Laboratory data

As measured, Ba8Pt4Yb3O17.5 (Pm-3m) is found to have a unit cell of a = 8.315 Å. As measured, LaOF (powder, α (cubic), 1173 K) is found to have a unit cell of a = 5.851 Å. As measured, WCo3 (P63/mmc, Ni3Sn type (D0_19)) is found to have a unit cell of a = 5.13 Å, c = 4.13 Å. KGaP2O7 (NaFeP2O7 (I) type) was studied experimentally, and its unit cell equals a = 7.311 Å, b = 9.816 Å, c = 8.131 Å. CeO1.785 (rhombohedral, fluorite-related, equivalent hexagonal subcell of fluorite-related structure, 298 K) was studied experimentally, and its unit cell equals a = 3.91 Å, c = 9.502 Å. As measured, Ba3Cr2ReO9 (P63/mmc, hexagonal BaTiO3 type) is found to have a unit cell of a = 5.7 Å, c = 13.8 Å. Ag7.98Sn1.02S4.19Se1.81 (canfieldite, cubic) was studied experimentally, and its unit cell equals a = 10.815 Å. As measured, Y0.7Gd0.3Ba1.9Sr0.1Cu3O6.60 (ceramic, orthorhombic, YBa2Cu3O7-δ type) is found to have a unit cell of a = 3.831 Å, b = 3.884 Å, c = 11.642 Å. Ni2MnGa (Fm-3m, L2_1 Heusler) was studied experimentally, and its unit cell equals a = 5.83 Å. As measured, ZrCl3 (β-TiCl3 type) is found to have a unit cell of a = 6.36 Å. Al4Cu9 (cP52, gamma-brass type) was studied experimentally, and its unit cell equals a = 8.704 Å. CsMnCl3 (R3m, CsMnCl3-I, rhombohedral) was studied experimentally, and its unit cell equals a = 7.29 Å, c = 27.48 Å. As measured, Sr0.98AlEu0.02Si4N7 (β, monoclinic) is found to have a unit cell of a = 8.106 Å, b = 9.095 Å, c = 8.982 Å. ZrV2 (hydrogen-free compound) was studied experimentally, and its unit cell equals a = 7.44 Å. (ZrO2)0.97(Y2O3)0.03 (P42/nmc, tetragonal, fluorite-type non-primitive cell, 298 K) was studied experimentally, and its unit cell equals c = 5.175 Å. As measured, CaNaPO4 (β-K2SO4 type superstructure, Pn2_1a, tripled a axis, Pn2_1a setting) is found to have a unit cell of a = 20.397 Å, b = 5.412 Å, c = 9.161 Å. As measured, LiScMo3O8 (P3m1, powder) is found to have a unit cell of a = 5.724 Å, c = 4.943 Å. BaF2 (orthorhombic) was studied experimentally, and its unit cell equals a = 6.713 Å, b = 7.925 Å, c = 4.047 Å. As measured, Ba8.01Ga16.41Sn29.04Sb0.55 (I-43m, type-VIII clathrate, Ga flux, 300 K) is found to have a unit cell of a = 11.598 Å. Sr0.95Eu0.05Bi2Ta2O9 (ceramic, layered perovskite) was studied experimentally, and its unit cell equals a = 5.526 Å, b = 5.516 Å, c = 24.977 Å. Na0.67WO3 (cubic, 298 K) was studied experimentally, and its unit cell equals a = 3.846 Å. Bi7Fe2Ti2O17Br (powder, orthorhombic Sillén–Aurivillius) was studied experimentally, and its unit cell equals a = 5.501 Å, b = 5.478 Å, c = 26.592 Å. As measured, Mn1.5SiSe3 (hexagonal) is found to have a unit cell of a = 6.51 Å, c = 13.715 Å. NaAlSi2O6(H2O) (analcime, cubic) was studied experimentally, and its unit cell equals a = 13.72 Å. As measured, ZrAl2 (P63/mmc, Zn2Mg type) is found to have a unit cell of a = 5.282 Å, c = 8.748 Å. La0.95Eu0.05(BO2)3 (powder, α, monoclinic) was studied experimentally, and its unit cell equals a = 7.942 Å, b = 8.153 Å, c = 6.48 Å. InLi (Zintl phase) was studied experimentally, and its unit cell equals a = 6.792 Å. As measured, Sn2SI2 (α) is found to have a unit cell of a = 14.305 Å, b = 17.281 Å, c = 4.435 Å. MnSO4 (powder, α) was studied experimentally, and its unit cell equals c = 6.847 Å. As measured, Al2(OH)2(UO2)(PO4)2(H2O)8 (furongite) is found to have a unit cell of a = 17.87 Å, b = 14.18 Å, c = 12.18 Å. As measured, Mg6Si7Cu16 (Fm-3m, Th6Mn23 type) is found to have a unit cell of a = 11.65 Å. Li0.65Mn2.06O4 (Fd-3m, spinel, after first charge-discharge cycle) was studied experimentally, and its unit cell equals a = 8.213 Å.